Table 4. Band-gap energy of some solids
Material	Eg (eV)
GeS2	3.4
GeSe	1.16